Laboratory data

When SbI3 is measured, the melting point is 443.3 K.
Researchers measured AgI (Im-3m, α) and found that its melting point is 829 K.